{"formula": "Mo (polycrystal, 900 K)", "source": "measured", "resistivity [μΩ cm]": 21.2}